Experimental results

composition	monoclinic angle β (lab-measured) [°]
SrSeO4 (monazite type)	103.48
Na2Ca4Al10Si26O72(H2O)28 (stilbite)	128
(La0.19Sm0.21Dy0.21Er0.20Gd0.19)2O3 (powder, B-type (monoclinic, Sm2O3 type), laser melted, annealed 60 days, 298 K)	100.59
Tm2O3 (B-type)	100.2
ErKP4O12(H2O)6	90.65
NdNbO4 (M (monoclinic))	94.32
(NH4)3Sc(SO4)3 (powder, monoclinic)	88.022
SiH3I	103.1
HfI4	116.3
NaFeS2(H2O)2 (erdite)	92.17
Na0.6CoO2 (powder, monoclinic)	106.3
YNbO4 (powder, M (monoclinic), Eu-activated phosphor, Li2SO4 flux)	138.62
SrU4O13 (monoclinic, subcell related to U3O8)	90.16
Li14(Ge0.5P0.5O4)4 (powder, γII-Li3PO4 type)	90.14
Sr4Pb1.5Sb5O5Se8 (monoclinic)	95.068
Li3AlF6 (β (β-Li3VF6 type))	94.1
NSSb2F11 (121.5 K)	92.88
KAl2BSi3O10(OH)2 (boromuscovite-1M)	101.31
CrI3 (AlCl3 type)	109.04
Li0.35MoO3	106.5
Mo(PO3)3 (C form)	97.6
NpO2B8O11(OH)4	90.766
Ca3Be2(PO4)2(PO3OH)2(H2O)4 (fransoletite)	96.52
Ga2O3 (β)	103.83
Ho2S3 (δ)	98.69
K3In(PO4)2 (monoclinic, alternative cell, b and c interchanged)	90.119
ZrO2 (monoclinic)	99.2
Hg2P2Se6 (monoclinic)	99.1
(UO2)(HSeO3)2(H2O) (C2/c setting)	98.09
Ca3Cu5Si9O26 (liebauite)	91.56
Sr2BiNdO6 (ordered perovskite-type, monoclinic)	90.19
MnWO4 (huebnerite, wolframite type)	91.18